{"formula": "BaZr0.15Ti0.85O3 (temperature of permittivity maximum at 1 kHz)", "source": "experimental", "ferroelectric Curie temperature [°C]": 65}
{"formula": "BaTiO3 (tetragonal, tetragonal to cubic transition, unirradiated)", "source": "experimental", "ferroelectric Curie temperature [°C]": 120}
{"formula": "SbSI", "source": "experimental", "ferroelectric Curie temperature [°C]": 22}
{"formula": "LiTaO3 (lithium niobate type)", "source": "experimental", "ferroelectric Curie temperature [°C]": 620}